Laboratory data

compound, source, refractive index
"H2O (at 687 nm, ice, in the basal plane)", lab-measured, 1.3
"CdS (film, near infrared)", lab-measured, 2.2
"SnO2 (P42/mnm, cassiterite, red light, in the basal plane)", lab-measured, 2
"Na3AsO4(H2O)12 (at 589 nm, in the basal plane)", lab-measured, 1.5
"ZnFe4(PO4)3(OH)5 (at 589 nm, middle principal value)", lab-measured, 1.8
"(NH4)2CuCl4(H2O)2 (at 589 nm, middle principal value)", lab-measured, 1.7
"TiO2 (I41/amd, at 589 nm, anatase, along c, 723 K)", lab-measured, 2.5
"Sb2O4 (at 589 nm, 298 K)", lab-measured, 2
(NH4)2Ru(NO)(OH)Cl4 (greatest principal value), lab-measured, 1.8
"(NH4)2Fe(SO4)2(H2O)6 (at 589 nm, monoclinic, middle principal value, 298 K)", lab-measured, 1.5
Ge (at 12398 nm), lab-measured, 4
"ZnS (polycrystal, at 10600 nm, CVD, treated at high temperature and pressure)", lab-measured, 2.2